Laboratory data

formula	extinction coefficient (lab-measured)
Ca (at 404.6 nm, in vacuum)	1.56
C (at 550 nm, graphite)	1.35
InP (at 88.5 nm)	0.706
Au (film, at 2.478 nm)	0.0056
Zn (at 488 nm)	4.85
ZnTe (film, at 633 nm, evaporated, includes scattering loss)	0.0026
Sn (film, at 730 nm, 293 K)	6.29
PbS (at 250.5 nm)	2.1